Values from experiment

[experimental] K3Fe(CN)6 (2s, for Fe): core-level binding energy = 846 eV